Researchers measured Al2SiO5 (P-1, kyanite, assessed for consistency with phase equilibria, 298 K) and found that its standard entropy is 82 J/(mol K).